formula & method & linear thermal expansion coefficient [10⁻⁶/K] \\
\hline
Be2C (Fm-3m, antifluorite, 311 to 1255 K) & experiment & 10.8 \\
Bi0.95La0.05NiO3 (perovskite, linear, bulk sample length across triclinic-orthorhombic transition, two-phase coexistence, above room temperature) & experiment & -82 \\